Experimental results

FeAsS (P21/c, arsenopyrite, specific gravity of mineral) was studied experimentally, and its density equals 6.1 g/cm³.
As measured, PrSI (R-3m, rhombohedral) is found to have a density of 4.9 g/cm³.
Sb (black) was studied experimentally, and its density equals 5.3 g/cm³.
KI (Fm-3m, B1) was studied experimentally, and its density equals 3.1 g/cm³.
NaMgF3 (Pnma, neighborite, perovskite type, Pcmn, X-ray density) was studied experimentally, and its density equals 3.1 g/cm³.
GePb3O2(OH)2(SO4)2 (itoite, calculated from cell) was studied experimentally, and its density equals 6.7 g/cm³.
Pu (δ′, body-centred tetragonal, 723 K) was studied experimentally, and its density equals 16 g/cm³.
As measured, PbMoO4 (tetragonal, 293 K) is found to have a density of 6.9 g/cm³.